- GaAs (0 K): spin-orbit splitting of the valence band (measured) 0.34 eV
- AlSb (295 K): spin-orbit splitting of the valence band (measured) 0.67 eV
- Cu2O (valence band doublet splitting, yellow and green series limits, 4.2 K): spin-orbit splitting of the valence band (measured) 0.13 eV
- GaAs (4.2 K): spin-orbit splitting of the valence band (measured) 0.34 eV
- ZnSe (low temperature): spin-orbit splitting of the valence band (measured) 0.4 eV
- ZnSiP2 (I-42d, assuming usual interpretation of three bands, 300 K): spin-orbit splitting of the valence band (measured) 0.06 eV
- InAs (zincblende, 300 K): spin-orbit splitting of the valence band (measured) 0.38 eV
- InAs (77 K): spin-orbit splitting of the valence band (measured) 0.43 eV
- CuGaTe2 (I-42d, chalcopyrite, from measured transition energies via quasicubic model, 300 K): spin-orbit splitting of the valence band (measured) 0.59 eV
- CdSe (P63mc, wurtzite): spin-orbit splitting of the valence band (measured) 0.43 eV
- AlSb (298 K): spin-orbit splitting of the valence band (measured) 0.7 eV
- CdS: spin-orbit splitting of the valence band (measured) 0.065 eV